| Compound | Bandgap (eV) |
|---|---|
| NaBiO₃ | 2.6 |
| Ni0.5Zn0.5Fe2O4 | 2.02 |